Experimental results

K2MgCl4 | experimental | melting point 433 °C